{"formula": "BaFe0.95Y0.05O3 (Pm-3m, powder, cubic perovskite, oxygen-deficient (O3-δ), 298 K)", "source": "experimental", "unit cell": "a = 4.066 Å"}
{"formula": "NaSb (monoclinic)", "source": "experimental", "unit cell": "a = 6.8 Å, b = 6.34 Å, c = 12.48 Å"}
{"formula": "Ba(Sc0.5U0.5)O3 (perovskite, (NH4)3FeF6 structure)", "source": "experimental", "unit cell": "a = 8.49 Å"}
{"formula": "Pb10(CO3)6O(OH)6 (plumbonacrite)", "source": "experimental", "unit cell": "a = 9.076 Å, c = 24.96 Å"}
{"formula": "KNbO3 (Pm-3m, cubic perovskite, 753 K)", "source": "experimental", "unit cell": "a = 4.023 Å"}
{"formula": "SrRuO3 (orthorhombic perovskite, Pbnm setting)", "source": "experimental", "unit cell": "a = 5.57 Å, b = 5.53 Å, c = 7.86 Å"}
{"formula": "Li2BeF4 (rhombohedral)", "source": "experimental", "unit cell": "c = 8.85 Å"}
{"formula": "Sr3C60 (Pm-3n, A15)", "source": "experimental", "unit cell": "a = 11.14 Å"}
{"formula": "TbNiGa3 (I4/mmm, BaAl4 type)", "source": "experimental", "unit cell": "a = 4.149 Å, c = 9.874 Å"}
{"formula": "RbCuZnS2 (tetragonal)", "source": "experimental", "unit cell": "a = 3.958 Å"}
{"formula": "Be2SiO4 (R-3, phenacite, 298 K)", "source": "experimental", "unit cell": "a = 12.472 Å, c = 8.252 Å"}
{"formula": "LaF3 (hexagonal)", "source": "experimental", "unit cell": "a = 7.186 Å"}
{"formula": "LaC2 (I4/mmm, CaC2 type, tetragonal)", "source": "experimental", "unit cell": "a = 3.92 Å, c = 6.56 Å"}
{"formula": "Ca5(PO4)3Cl (monoclinic chlorapatite, P2_1/b setting, gamma = 120 deg, doubled b axis)", "source": "experimental", "unit cell": "b = 19.282 Å"}
{"formula": "Rb2NaFeF6 (Fm-3m, elpasolite)", "source": "experimental", "unit cell": "a = 8.462 Å"}
{"formula": "K2Na1.86Ca1.3Mg0.7Si27Al9O72(H2O)6.12 (P63/mmc, erionite (ERI))", "source": "experimental", "unit cell": "a = 13.27 Å, c = 15.05 Å"}